Values from experiment

Q: What linear thermal expansion coefficient has been measured for Cu0.706Zn0.294 (polycrystal, annealed)?
A: 19.9 10⁻⁶/K.

Task: give the experimental result for Sn (gray).
Answer: linear thermal expansion coefficient 5.3 10⁻⁶/K

Task: give the experimental result for Mo2C (along a, 273 to 1073 K).
Answer: linear thermal expansion coefficient 4.9 10⁻⁶/K

Q: What linear thermal expansion coefficient has been measured for Zn (in the basal plane, 293 to 373 K)?
A: 14.1 10⁻⁶/K.

Q: What linear thermal expansion coefficient has been measured for W (873 K)?
A: 4.6 10⁻⁶/K.

Task: give the experimental result for Mg (P63/mmc, hcp, in the basal plane, 293 K).
Answer: linear thermal expansion coefficient 25 10⁻⁶/K

Task: give the experimental result for W (2477 K).
Answer: linear thermal expansion coefficient 7.23 10⁻⁶/K

Task: give the experimental result for MgSiO3 (protoenstatite).
Answer: linear thermal expansion coefficient 9.8 10⁻⁶/K

Q: What linear thermal expansion coefficient has been measured for Mg2SiO4 (forsterite, Pbnm setting, along c, 296 to 1873 K)?
A: 14.6 10⁻⁶/K.

Task: give the experimental result for RbCl (100 to 200 K).
Answer: linear thermal expansion coefficient 30.5 10⁻⁶/K

Task: give the experimental result for La0.6Sr0.4Co0.2Fe0.8O3 (perovskite, oxygen-deficient (3-delta)).
Answer: linear thermal expansion coefficient 13.8 10⁻⁶/K

Task: give the experimental result for Si3N4 (polymorph unclear, along c).
Answer: linear thermal expansion coefficient 3.37 10⁻⁶/K

Task: give the experimental result for BeO (ceramic, 99% BeO, 298 to 423 K).
Answer: linear thermal expansion coefficient 4.6 10⁻⁶/K

Task: give the experimental result for NbB2 (along a, 1100 to 1800 K).
Answer: linear thermal expansion coefficient 8.69 10⁻⁶/K

Task: give the experimental result for ZrSiO4 (ceramic, zircon, mean up to the upper temperature).
Answer: linear thermal expansion coefficient 3.8 10⁻⁶/K

Q: What linear thermal expansion coefficient has been measured for Ni (fcc, commercial purity, 99.4% Ni, 298 K)?
A: 13.3 10⁻⁶/K.

Task: give the experimental result for LaN.
Answer: linear thermal expansion coefficient 9 10⁻⁶/K

Q: What linear thermal expansion coefficient has been measured for Pu (δ, 583 to 725 K)?
A: -8.8 10⁻⁶/K.

Q: What linear thermal expansion coefficient has been measured for Mo5SiB2 (T2, tetragonal D8, 298 K)?
A: 6 10⁻⁶/K.

Q: What linear thermal expansion coefficient has been measured for B2O3 (amorphous)?
A: 15.2 10⁻⁶/K.

Task: give the experimental result for LiH (298 K).
Answer: linear thermal expansion coefficient 34.3 10⁻⁶/K

Task: give the experimental result for HgS (cinnabar, along c, 313 K).
Answer: linear thermal expansion coefficient 21.5 10⁻⁶/K

Task: give the experimental result for C (graphite, thermal pyrolytic graphite, in the basal plane).
Answer: linear thermal expansion coefficient -1 10⁻⁶/K

Q: What linear thermal expansion coefficient has been measured for Be3N2?
A: 2.5 10⁻⁶/K.

Task: give the experimental result for Al (mean coefficient, 273 to 373 K).
Answer: linear thermal expansion coefficient 23.8 10⁻⁶/K

Task: give the experimental result for AgBr (313 K).
Answer: linear thermal expansion coefficient 34.687 10⁻⁶/K

Q: What linear thermal expansion coefficient has been measured for ZrB2 (ceramic, 298 to 773 K)?
A: 6.1 10⁻⁶/K.

Q: What linear thermal expansion coefficient has been measured for MgFeTaO5 (pseudobrookite, Cmcm setting, along a, 293 to 793 K)?
A: 1.2 10⁻⁶/K.

Q: What linear thermal expansion coefficient has been measured for Mg (99.8% Mg, 293 K)?
A: 25.2 10⁻⁶/K.

Task: give the experimental result for SiC (ceramic, typical of most product forms, 298 to 1273 K).
Answer: linear thermal expansion coefficient 4.6 10⁻⁶/K

Task: give the experimental result for Al2O3 (R-3c, corundum, along c).
Answer: linear thermal expansion coefficient 7.63 10⁻⁶/K

Q: What linear thermal expansion coefficient has been measured for Hf2InC (along a)?
A: 7.2 10⁻⁶/K.